The band gap of UPtGa is 0 eV, as it is metallic.

PtTa is a metal (E_g = 0 eV).

PtCo has a band gap of 0 eV. It is a metal.

SrPt2 is a metal (E_g = 0 eV).

Nb3Pt has no band gap: it is a metal.

Pr0.5Sr0.5MnO3 has a band gap of approximately 0.3 eV.